Laboratory data

formula, source, monoclinic angle β [°]
Sc2SiO5 (monoclinic C2/c), experimental, 103.8
K2Ca(SO4)2(H2O) (syngenite), experimental, 104.2
"BaIrO3 (5H, 298 K)", experimental, 119.23
Rb2Ag2GeS4 (monoclinic), experimental, 115.52